Experimental results

formula, source, density [g/cm³]
"C (lower of two allotrope values, 293 K)", experimental, 2.3
"Li2Ba6CdSn4S16 (cubic, calculated from X-ray cell)", experimental, 4.1
CrO2, experimental, 4.9
"Ca3Fe2(SiO4)3 (Ia-3d, andradite garnet, natural mineral)", experimental, 3.8
"HgTe (F-43m, zincblende, 300 K)", experimental, 8.1
"Au (extrapolated to 0 K, 0 K)", experimental, 19
"MnCO3 (R-3c, rhodochrosite, specific gravity of natural gem)", experimental, 3.7
Pu (293 K), experimental, 20
"LiAlSi2O6 (spodumene, printed as specific gravity)", experimental, 3.1
Pb0.91La0.09Zr0.65Ti0.35O3 (ceramic), experimental, 7.8
Ca4MgAl5Si6O21(OH)7 (pumpellyite), experimental, 3.2
KAlSiO4 (kalsilite), experimental, 2.6
CaTiO3 (perovskite), experimental, 4
"Cu (polycrystal, commercial tough-pitch copper, 99.90% Cu minimum)", experimental, 8.9
"IrAs2 (P21/c, arsenopyrite, 298 K)", experimental, 11
"Ce (P63/mmc, hcp, 288 K)", experimental, 6.7
"RuP4 (P21/c, r (CdP4 type), 298 K)", experimental, 4.9
NbBr5, experimental, 4.4
"Np (P4212, β)", experimental, 19
TiC (theoretical (fully dense)), experimental, 4.9
"ZrN (Fm-3m, B1, calculated from X-ray lattice constant)", experimental, 7.4
Ac2S3 (bcc), experimental, 6.8
Ag3AuS2 (uytenbogaardtite), experimental, 8.3
"Au (cubic, from specific gravity)", experimental, 19
Te3Cl2 (P21/c), experimental, 4.9
"AlN (wurtzite, 300 K)", experimental, 3.3
MgSO4 (orthorhombic), experimental, 2.9
Na2CO3 (given as specific gravity), experimental, 2.5
"Hf (hcp (α), 293 K)", experimental, 13
"CaCO3 (R-3c, calcite, X-ray density, 298 K)", experimental, 2.7
BaBr2 (listed as specific gravity), experimental, 4.8
Ca3(PO4)2 (298 K), experimental, 3.1